Values from experiment

[lab-measured] CsSCN (orthorhombic): unit cell = a = 7.99 Å, b = 6.32 Å, c = 8.38 Å